iron ditelluride (FeTe₂)
Band gap: 0.92 eV

tin monotelluride (SnTe)
Band gap: 0.18 eV